Laboratory data

By experiment, one obtains for Fe (technically pure iron) a density of 7.876 g/cm³.
Measurements on K4MnCl6 (hexagonal, artificial crystals, specific gravity) yield a density of 2.31 g/cm³.
Measurements on NaF (Fm-3m, villiaumite, specific gravity of mineral) yield a density of 2.79 g/cm³.
By experiment, one obtains for Mg2SiO4 (Pnma, forsterite, specific gravity) a density of 3.2 g/cm³.
By experiment, one obtains for Ca4Al2(SO4)(OH)12(H2O)6 (monosulfate) a density of 1.99 g/cm³.
By experiment, one obtains for Er3Ga5O12 (Ia-3d, garnet) a density of 7.49 g/cm³.
By experiment, one obtains for TlFe(SO4)2(H2O)12 (alum) a density of 2.38 g/cm³.
Measurements on Sc(OH)(NO3)2(H2O)3 (triclinic) yield a density of 1.889 g/cm³.
Measurements on KCl (200 K) yield a density of 2.0063 g/cm³.
Measurements on HoB2 (hexagonal) yield a density of 8.72 g/cm³.
Measurements on Ca4Al8Si8O32(H2O)16 (P21/c, gismondine, from X-ray cell) yield a density of 2.223 g/cm³.
Measurements on Ru2Si3 (tetragonal) yield a density of 6.93 g/cm³.
By experiment, one obtains for Cs2MnSn3Se8 (orthorhombic, calculated from lattice parameters) a density of 4.704 g/cm³.
Measurements on TaB yield a density of 14.3 g/cm³.
Measurements on TlNO3 (Pnma, III) yield a density of 5.556 g/cm³.
Measurements on Ir(NH3)5Cl3 (orthorhombic, 288.65 K) yield a density of 2.681 g/cm³.
Measurements on Al (fcc, 99.996% purity, 293 K) yield a density of 2.698 g/cm³.
By experiment, one obtains for ZnGa2Se4 (tetragonal, directly measured, not X-ray) a density of 5.13 g/cm³.
By experiment, one obtains for Ca5Si6O16(OH)2 (Fdd2, 9 Å tobermorite (riversideite), MDO1, orthorhombic) a density of 2.865 g/cm³.
Measurements on (Na2O)6(P2O5)(V2O5)6(MoO3)12(H2O)48 (printed as specific gravity) yield a density of 2.0558 g/cm³.
By experiment, one obtains for CdEr2S4 (Fd-3m, spinel) a density of 5.47 g/cm³.
Measurements on Cu2MgSiSe4 (orthorhombic, calculated from X-ray cell) yield a density of 4.676 g/cm³.
By experiment, one obtains for CuSO4(H2O)5 (chalcanthite, specific gravity) a density of 2.3 g/cm³.
By experiment, one obtains for CrO2 (tetragonal) a density of 4.9 g/cm³.